Laboratory data

Pb (for Cu) by measurement -> diffusion prefactor D0 0.0079 cm²/s
PbSe (tracer, at minimum total pressure composition, for Se, 623 to 1123 K) by measurement -> diffusion prefactor D0 8.74e-07 cm²/s
Si (Fd-3m, diamond, for Si) by measurement -> diffusion prefactor D0 1500 cm²/s
SiO2 (amorphous, hydrogen gas diffusion, for H, 573 to 1273 K) by measurement -> diffusion prefactor D0 0.000565 cm²/s
Ta (above 0 C, dilute H, for H) by measurement -> diffusion prefactor D0 0.00044 cm²/s
Si (diamond, migration of interstitial carbon, neutral and positive charge states, for C) by measurement -> diffusion prefactor D0 0.44 cm²/s
PbS (S excess, for S) by measurement -> diffusion prefactor D0 4.56e-05 cm²/s
Mo (for Li, 1843 to 2243 K) by measurement -> diffusion prefactor D0 0.01 cm²/s
Ge (for P, 773 to 973 K) by measurement -> diffusion prefactor D0 2.5 cm²/s
GaSb (component marked (s), for Li, 800 to 930 K) by measurement -> diffusion prefactor D0 0.00023 cm²/s
NbC0.97 (for C, 2500 to 3100 K) by measurement -> diffusion prefactor D0 0.11 cm²/s
CdSb (for Fe) by measurement -> diffusion prefactor D0 1.3e-06 cm²/s